Measured properties

Cu2Se (P2221, orthorhombic, phase coexisting with AgCuSe in Ag0.4Cu1.6Se crystal, 523 K) | experimental | density 6.78 g/cm³
LaS2 (tetragonal) | experimental | density 4.9 g/cm³
TiO2 (P42/mnm, rutile, printed as specific gravity) | experimental | density 4.26 g/cm³
Al(PO3)3 | experimental | density 2.779 g/cm³
CaMoO4 (I41/a, powellite, pink synthetic, presumably rare-earth doped) | experimental | density 4.34 g/cm³
UB12 (face-centered cubic) | experimental | density 5.82 g/cm³
Al2O3 (ruby, ruby (Cr-doped)) | experimental | density 3.98 g/cm³
Na2SO4(H2O)10 (mirabilite, given as specific gravity) | experimental | density 1.464 g/cm³
UB2 (298 K) | experimental | density 12.7 g/cm³
NiAs2 | experimental | density 7.1 g/cm³
Fe0.912Si0.088 (4.6% Si by weight) | experimental | density 7.57 g/cm³
Ta2O5 (β (orthorhombic), 296 K) | experimental | density 8.18 g/cm³